Laboratory data

In the laboratory, B (amorphous, in tension) shows a Young's modulus of 440 GPa. In the laboratory, Au (fcc, minimum over crystal directions) shows a Young's modulus of 42.9 GPa.